{"formula": "Fe (enthalpy of formation of gaseous atoms)", "source": "experimental", "cohesive energy [kcal/mol]": 99}
{"formula": "P (white, enthalpy of atomization at 300 K, 300 K)", "source": "experimental", "cohesive energy [kcal/mol]": 75}
{"formula": "Cu", "source": "experimental", "cohesive energy [kcal/mol]": 81.2}
{"formula": "Sm (rhombohedral, heat of sublimation at 25 C, 298 K)", "source": "experimental", "cohesive energy [kcal/mol]": 49.257}
{"formula": "Ga (enthalpy of formation of gaseous atoms, 298 K)", "source": "experimental", "cohesive energy [kcal/mol]": 66.2}
{"formula": "Er (P63/mmc, hcp, enthalpy of atomization, 298 K)", "source": "experimental", "cohesive energy [kcal/mol]": 74.5}
{"formula": "Al", "source": "experimental", "cohesive energy [kcal/mol]": 76.9}
{"formula": "Na (heat of sublimation corrected to 0 K)", "source": "experimental", "cohesive energy [kcal/mol]": 26.2}
{"formula": "Mo (sublimation enthalpy at 298 K, 298 K)", "source": "experimental", "cohesive energy [kcal/mol]": 158.7}
{"formula": "In (face-centered tetragonal, heat of sublimation)", "source": "experimental", "cohesive energy [kcal/mol]": 57.3}
{"formula": "Mo (Im-3m, bcc, heat of sublimation)", "source": "experimental", "cohesive energy [kcal/mol]": 158}
{"formula": "FeCl3 (298 K)", "source": "experimental", "cohesive energy [kcal/mol]": 277}
{"formula": "Na (atomisation enthalpy at 300 K, 300 K)", "source": "experimental", "cohesive energy [kcal/mol]": 26}
{"formula": "K (enthalpy of formation of gaseous atoms, 298 K)", "source": "experimental", "cohesive energy [kcal/mol]": 21.3}
{"formula": "Sn (I41/amd, A5, heat of sublimation at 298 K, 298 K)", "source": "experimental", "cohesive energy [kcal/mol]": 72}
{"formula": "Cs (heat of sublimation at 0 K, 0 K)", "source": "experimental", "cohesive energy [kcal/mol]": 18.7}
{"formula": "Sc (enthalpy of atomization)", "source": "experimental", "cohesive energy [kcal/mol]": 91}
{"formula": "Ca (standard enthalpy of formation of gaseous atoms)", "source": "experimental", "cohesive energy [kcal/mol]": 42.5}
{"formula": "KH", "source": "experimental", "cohesive energy [kcal/mol]": 88}
{"formula": "Zn (heat of atomization, 300 K)", "source": "experimental", "cohesive energy [kcal/mol]": 31.2}
{"formula": "Nd", "source": "experimental", "cohesive energy [kcal/mol]": 75.9}
{"formula": "Hf (standard enthalpy of sublimation at 298 K, 298.15 K)", "source": "experimental", "cohesive energy [kcal/mol]": 144.9}
{"formula": "Pb (internal heat of sublimation, 298 K)", "source": "experimental", "cohesive energy [kcal/mol]": 45.8}
{"formula": "Rh (enthalpy of atomization at 298.15 K, 298 K)", "source": "experimental", "cohesive energy [kcal/mol]": 133}